Experimental results

formula	saturation moment per atom (measured) [μB]
Pr3Co13B2	1.16
Mg1.4Fe1.2Sn0.4O4 (Fd-3m, spinel, 77 K)	0.159